Values from experiment

composition & method & formation enthalpy [kJ/mol] \\
\hline
MnO2 (298 K) & experiment & -520 \\
Cu2O (Pn-3m, cuprite, 298.15 K) & experiment & -169 \\
FeCr2O4 (chromite, 298.15 K) & experiment & -1445.5 \\
CdSO4 (298 K) & experiment & -926.17 \\
NH4ClO4 (solid, 298 K) & experiment & -295.8 \\
Ni0.95Se (synthesis at 1050 K, recalculated to 298.15 K, 298.15 K) & experiment & -71.2 \\
BeBr2 (298 K) & experiment & -353.7 \\
CaAl2SiO6 (Ca-Al pyroxene, 298.15 K) & experiment & -3306.3 \\
KH (standard heat of formation, 298 K) & experiment & -57.8 \\
NH4HS (298 K) & experiment & -156.9 \\
TaCl5 (monoclinic) & experiment & -858 \\
Cu3AsTe3 (298 K) & experiment & -90.6 \\
VN0.4 (hexagonal, 298 K) & experiment & -127 \\
CdSeO4 (298 K) & experiment & -633 \\
TaC0.982 (298 K) & experiment & -141.2 \\
CdI2 (298 K) & experiment & -203.3 \\